composition	transition pressure (experimental) [GPa]
GaAs (pressure calibration point, 298 K)	18.3
NH4NO3 (II, to IV, 338.5 K)	0.1
BaH2 (Pnma, cotunnite, to Ni2In structure)	2.5
ZnSe (ZnS type, to NaCl or NiAs type, coordination 4 to 6)	13.6
V (bcc)	69
Mg (P63/mmc, α (hcp, Mg type), to β, bcc W type)	50
YH3 (hcp, to fcc)	11
KBr (Fm-3m, B1, to B2 structure)	1.8
ZnO (P63mc, wurtzite, to rocksalt, approximate)	10
BaFe1.85Cr0.15As2 (I4/mmm, ThCr2Si2 type tetragonal, to collapsed tetragonal, 298 K)	19.8
Na (approximate, to optically transparent wide-gap dielectric phase)	200
BaF2 (Fm-3m, fluorite (β), to orthorhombic α phase (D2h16), increasing pressure, 300 K)	2.3
Zn(IO3)2 (II, to phase III, probably isostructural)	8.8
Mg2SiO4 (olivine, to spinel structure, 1173 K)	17
Rb (Im-3m, bcc, to fcc (Rb II), 298 K)	7
Tb (R-3m, hR9-Sm type, to hP4-La type, 298 K)	10
Eu2O3 (C2/m, B-type, to A-type hexagonal)	4.7
ZnO (P63mc, wurtzite, to rocksalt structure)	9
Hf (Hf-III, AlB2 type hP3, to Hf-IV, bcc, 298 K)	71
NH4NO3 (I, to II, 437.7 K)	0.49
MnO (to metallic state)	110
NaCl (to CsCl structure, approximate)	30
TiTe2 (1T, structural transition)	8
Dy (volume-collapse transition to low-symmetry high-pressure structure)	73